Na2S2O3 (II (trigonal), for Na) | measured | activation energy of ionic conduction 0.7 eV
NaBr (low-temperature range, from ln(sigma) vs 1/T, 523 to 673 K) | measured | activation energy of ionic conduction 0.7988 eV
KCl (intrinsic, anion vacancies, for Cl) | measured | activation energy of ionic conduction 2.17 eV
Ag2Se (α, for Ag) | measured | activation energy of ionic conduction 0.1 eV
Ag2HgI4 (α, cation-disordered phase, above 50.7 C) | measured | activation energy of ionic conduction 0.3729 eV
H2O (film, cubic ice, dc conductivity of polycrystalline film, below about 200 K, for H) | measured | activation energy of ionic conduction 0.35 eV
Na3.3Zr1.7La0.3Si2PO12 (NaSICON, for Na) | measured | activation energy of ionic conduction 0.29 eV
Cu1.80Li0.20S (superionic, total ionic conduction, mixed Cu and Li cations, 628 K) | measured | activation energy of ionic conduction 0.59 eV
La0.9Sr0.1Ga0.8Mg0.2O3 (ceramic, oxygen-deficient, O3-delta, for O) | measured | activation energy of ionic conduction 1.13 eV
ThO2 (extrinsic, undoped with background impurities, for O) | measured | activation energy of ionic conduction 0.89 eV
Li10GeP2S12 (for Li) | measured | activation energy of ionic conduction 0.24 eV
CsNO3 (polycrystal, 493 to 543 K) | measured | activation energy of ionic conduction 0.74 eV
Li2CO3 (for Li) | measured | activation energy of ionic conduction 1.06 eV
Li0.5La0.5TiO3 (ceramic, perovskite, dc, low-temperature end of curved Arrhenius plot (125-330 K), for Li) | measured | activation energy of ionic conduction 0.4 eV
Li14Zn(GeO4)4 (Pnma, LISICON, for Li) | measured | activation energy of ionic conduction 0.5 eV
(ZrO2)0.88(CaO)0.12 (cubic fluorite, for O) | measured | activation energy of ionic conduction 1.1 eV
NaBr (from fit of sigma T, 600 to 723 K) | measured | activation energy of ionic conduction 0.84 eV
LiI (extrinsic, low-temperature range, 303 to 423 K) | measured | activation energy of ionic conduction 0.36 eV
NaBr (high-temperature conduction part of loss at 1 kHz, quenched from 625 C) | measured | activation energy of ionic conduction 1.13 eV
NH4NO3 (powder, solid, pressed powder, below 84 C transition, 321 to 357 K) | measured | activation energy of ionic conduction 0.75 eV
NaCl (rock salt, for Na) | measured | activation energy of ionic conduction 1.75 eV
Na2Si2O5 (polycrystal, effective activation energy, for Na) | measured | activation energy of ionic conduction 1.4 eV
Ag3SBr (activation energy of motion, for Ag) | measured | activation energy of ionic conduction 0.28 eV
Na3Zr2Si2PO12 (monoclinic NASICON, for Na) | measured | activation energy of ionic conduction 0.28 eV